Measured properties

C (Fd-3m, diamond, density-of-states, 300 K) was studied experimentally, and its hole mass equals 0.75 m_e.
Ge (Fd-3m, diamond, light holes) was studied experimentally, and its hole mass equals 0.042 m_e.
CdS (wurtzite, zincblende, 300 K) was studied experimentally, and its hole mass equals 0.8 m_e.
As measured, Cu2Se (300 K) is found to have a hole mass of 0.5 m_e.
PbSe (longitudinal) was studied experimentally, and its hole mass equals 0.06 m_e.
PbTe (Fm-3m, rock-salt, transverse) was studied experimentally, and its hole mass equals 0.024 m_e.
PbTe (from low-temperature measurements, longitudinal) was studied experimentally, and its hole mass equals 0.31 m_e.
As measured, GaSb (zincblende, heavy holes) is found to have a hole mass of 0.28 m_e.
As measured, Pb0.50Sn0.50Te (Fm-3m, 4.5e+20 carriers per cm³, NaCl type, susceptibility mass, p-type, Drude fit, 77 K) is found to have a hole mass of 0.385 m_e.
SiC (mean value) was studied experimentally, and its hole mass equals 1 m_e.
InP (average over x, y, z directions, 300 K) was studied experimentally, and its hole mass equals 0.64 m_e.
Ge (diamond, heavy holes) was studied experimentally, and its hole mass equals 0.28 m_e.
GaN (heavy holes) was studied experimentally, and its hole mass equals 0.6 m_e.
Ge (average weighted mass) was studied experimentally, and its hole mass equals 0.37 m_e.
Si (heavy holes, 4 K) was studied experimentally, and its hole mass equals 0.49 m_e.
As measured, GaP (average weighted mass) is found to have a hole mass of 0.6 m_e.